Experimental results

[lab-measured] K2CO3 (powder, 298.15 K): formation enthalpy = -1150.2 kJ/mol
[lab-measured] YbF2 (298 K): formation enthalpy = -1184 kJ/mol
[lab-measured] NH4HSe (derived from reaction data, 298.15 K): formation enthalpy = -132.04 kJ/mol
[lab-measured] UO2 (Fm-3m, fluorite): formation enthalpy = -1067.6 kJ/mol
[lab-measured] Ni0.66Al0.34(CO3)0.17(OH)2(H2O)0.42 (layered double hydroxide): formation enthalpy = -950.57 kJ/mol
[lab-measured] K2NbCl6: formation enthalpy = -1594 kJ/mol
[lab-measured] PbSe (recalculated from 673-873 K data, 298 K): formation enthalpy = -95.1 kJ/mol
[lab-measured] NaAlSi3O8 (analbite, 298 K): formation enthalpy = -3923.6 kJ/mol
[lab-measured] P4S10 (298 K): formation enthalpy = -309 kJ/mol
[lab-measured] HgS (red form, 298 K): formation enthalpy = -58.16 kJ/mol
[lab-measured] MgBr2(H2O)6 (298 K): formation enthalpy = -2408.8 kJ/mol
[lab-measured] NbC (fcc, 298 K): formation enthalpy = -139.8 kJ/mol